Laboratory data

SiC (α) by measurement -> refractive index 2.63